By experiment, one obtains for Au (maximum over directions, along [111]) a Young's modulus of 112 GPa.